Laboratory data

| formula | magnetic order, experimental |
|---|---|
| UAs0.8S0.2 (in fields below 20 kOe) | antiferromagnetic |
| UPt3 (small-moment order, coexists with superconductivity) | antiferromagnetic |
| U2N2Bi | ferromagnetic |
| Nd(Co0.78Fe0.22)9Si2 (I41/amd, polycrystal, BaCd11-derived tetragonal) | ferromagnetic |
| FeSO4 (Cmcm, orthorhombic, collinear) | antiferromagnetic |
| BiCoO3 (perovskite, C-type) | antiferromagnetic |
| NiF2 (canted in ab plane, weak ferromagnetic moment) | antiferromagnetic |
| La0.1Bi0.9MnO3 (film, perovskite, on La2/3Sr1/3MnO3 on SrTiO3(001)) | ferromagnetic |
| BaFeO3 (cubic perovskite, spin spiral) | antiferromagnetic |
| LaCoAsO (P4/nmm, ZrCuSiAs type) | ferromagnetic |
| GdBe13 | antiferromagnetic |
| TbMn2Ge2 (I4/mmm, ThCr2Si2 type, collinear, below 95 K; antiferromagnetic from 95 to 414 K) | ferrimagnetic |